Reported measurements

| composition | spin-orbit splitting of the valence band [eV], experimental |
|---|---|
| Ar (solid, 4.2 K) | 0.2 |
| Ar (Fm-3m, fcc) | 0.2 |
| KCl (Cl 3p exciton doublet, resolved only at low temperature) | 0.1 |
| CdTe (F-43m, sphalerite) | 0.92 |
| RbBr | 0.46 |
| InSb (F-43m, zincblende) | 0.82 |